Laboratory data

Researchers measured PdO (visible range) and found that its refractive index is 2.8.